Q: What magnetic order has been measured for CrSb (F-43m, film, zincblende, MBE film on GaAs, (Al,Ga)Sb or GaSb)?
A: ferromagnetic.

Q: What magnetic order has been measured for LiHoF4?
A: ferromagnetic.

Q: What magnetic order has been measured for FeCl2 (layered hexagonal)?
A: antiferromagnetic.

Task: give the experimental result for Ba2Ni3N2 (orthorhombic).
Answer: magnetic order antiferromagnetic

Task: give the experimental result for CeCo3H4.
Answer: magnetic order ferromagnetic

Task: give the experimental result for GdAl2.
Answer: magnetic order ferromagnetic

Q: What magnetic order has been measured for K0.8Na0.2Fe(MoO4)2?
A: antiferromagnetic.

Q: What magnetic order has been measured for MnN (θ, rock-salt)?
A: antiferromagnetic.

Task: give the experimental result for FeCO3 (siderite).
Answer: magnetic order antiferromagnetic

Q: What magnetic order has been measured for NdFeO3 (orthorhombic perovskite)?
A: antiferromagnetic.

Q: What magnetic order has been measured for Zn0.985Co0.015O (film, PLD film)?
A: ferromagnetic.

Task: give the experimental result for Dy (hexagonal, helimagnetic between 85 and 179 K).
Answer: magnetic order ferromagnetic

Q: What magnetic order has been measured for HoOs2 (P63/mmc, C14 Laves)?
A: ferromagnetic.

Q: What magnetic order has been measured for MnCO3 (rhodochrosite)?
A: antiferromagnetic.

Task: give the experimental result for FeO (rhombohedrally distorted NaCl type).
Answer: magnetic order antiferromagnetic

Task: give the experimental result for U3Rh4Ge13.
Answer: magnetic order antiferromagnetic